Reported measurements

[lab-measured] Al2O3 (γ, 298 K): formation enthalpy = -1637.2 kJ/mol
[lab-measured] Cu6Sn5 (P63/mmc, NiAs type): formation enthalpy = -67.1 kJ/mol
[lab-measured] CaSO4 (soluble β, 298.15 K): formation enthalpy = -1419.3 kJ/mol
[lab-measured] CuBr2 (298 K): formation enthalpy = -138.9 kJ/mol
[lab-measured] NaNO3 (298 K): formation enthalpy = -465.26 kJ/mol
[lab-measured] CaAl2Si4O12(H2O)2 (wairakite, 298 K): formation enthalpy = -6608 kJ/mol
[lab-measured] NiS (298 K): formation enthalpy = -94 kJ/mol
[lab-measured] MgO: formation enthalpy = -598.9 kJ/mol
[lab-measured] AlCl3 (298 K): formation enthalpy = -707.1 kJ/mol
[lab-measured] Mg(OH)2 (amorphous, precipitate, 298 K): formation enthalpy = -920 kJ/mol
[lab-measured] Mn11Si19 (298 K): formation enthalpy = -1080 kJ/mol
[lab-measured] KMgPO4(H2O)6 (298 K): formation enthalpy = -3724.3 kJ/mol